formula & method & bond length [Å] \\
\hline
K3Hg(NO2)4(NO3) (second nitrite ligand, shorter bond, for N-O) & experiment & 1.2 \\
Mg(PO2Cl2)2(POCl3)2 (P-1, Mg-O(5), O of PO2Cl2 group, for Mg-O) & experiment & 2 \\
LiNi0.65Co0.15Mn0.2O2 (R-3m, 3a site, average over mixed cations, for Ni-O) & experiment & 2 \\
Ba0.27Sr0.75Nb2O5.78 (P4bm, tetragonal tungsten bronze, shortest Nb(1)-O(4a) distance, for Nb-O, 298 K) & experiment & 1.9 \\
Yb3Ga5O12 (Ia-3d, garnet, dodecahedral site, shorter of two distances, for Yb-O) & experiment & 2.3 \\
LiAlSiO4 (P6422, β-eucryptite, average, for Al-O) & experiment & 1.7 \\
MgO (Fm-3m, rock salt, for Mg-O, 298 K) & experiment & 2.1 \\
ZnF2(Pb5(CrO4)3SiO4)2 (P-1, hemihedrite, shortest at Pb(2), to O(14), for Pb-O) & experiment & 2.4 \\
NaMnHP2O7 (shortest metal-oxygen distance, for Mn-O) & experiment & 2 \\
Nb3Cl5O2 (Pnnm, Nb2-Cl3, for Nb-Cl, 295 K) & experiment & 2.6 \\
CdS (four-coordinate Cd, for Cd-S) & experiment & 2.5 \\
Ni3P (I-4, shortest, for Ni-P) & experiment & 2.2 \\